Values from experiment

[measured] Cr3Si (cubic): unit cell = a = 4.558 Å
[measured] RhSb2: unit cell = b = 6.557 Å
[measured] Gd2O2S (hexagonal): unit cell = a = 3.851 Å, c = 6.667 Å
[measured] Mg0.89Al0.11 (P63/mmc, hcp (A3)): unit cell = a = 3.17 Å, c = 5.15 Å
[measured] NaNO3 (R-3c, soda niter (calcite type), 298 K): unit cell = a = 5.07 Å, c = 16.829 Å
[measured] Ba(Ca0.33Nb0.67)O3 (hexagonal ordered perovskite, Ba(Sr0.33Ta0.67)O3 structure): unit cell = a = 5.92 Å, c = 7.25 Å
[measured] DyH3 (P63/mmc, hexagonal, 298 K): unit cell = a = 3.671 Å, c = 6.615 Å
[measured] Cu2FeGeS4 (tetragonal): unit cell = a = 5.335 Å
[measured] La0.7Sr0.2K0.1MnO3 (R-3c, ceramic, rhombohedral perovskite, 298 K): unit cell = a = 5.495 Å, c = 13.36 Å
[measured] Co3N (hexagonal): unit cell = a = 2.658 Å, c = 4.351 Å
[measured] ThSe2 (C23): unit cell = a = 7.629 Å, b = 4.435 Å, c = 9.085 Å
[measured] Mn3Zn0.99N (polycrystal, antiperovskite, antiferromagnetic M_PTE phase, cubic subcell, 90 K): unit cell = a = 3.888 Å
[measured] Ba8.00Ga15.97Cu0.014Sn30.02 (I-43m, 1.8e+20 carriers per cm³, type-VIII clathrate, p-type, 300 K): unit cell = a = 11.59 Å
[measured] GeO2 (α-quartz type, hexagonal): unit cell = a = 4.987 Å, c = 5.652 Å
[measured] Mn15Si26 (I-42d, 298 K): unit cell = a = 5.531 Å
[measured] SmAu2Si2 (I4/mmm, powder, ThCr2Si2 type): unit cell = a = 4.26 Å, c = 10.17 Å
[measured] PbSeO3 (molybdomenite, monoclinic): unit cell = c = 4.5 Å
[measured] Th2U2(PO4)4P2O7 (powder): unit cell = a = 12.772 Å, b = 10.366 Å, c = 7.016 Å
[measured] Pb (Fm-3m, fcc): unit cell = a = 4.91 Å
[measured] CuHo3.33Pb1.5Se7 (monoclinic): unit cell = a = 13.531 Å, b = 4.082 Å, c = 12.561 Å
[measured] Mg(NH2)2 (I41/acd, tetragonal): unit cell = a = 10.376 Å, c = 20.262 Å
[measured] HfN (cubic): unit cell = a = 4.54 Å
[measured] Nb2O5 (TT, pseudohexagonal, apparently stabilised by impurities, 298 K): unit cell = a = 3.607 Å, c = 3.925 Å
[measured] Ca2SiO4 (α): unit cell = a = 5.45 Å, c = 7.18 Å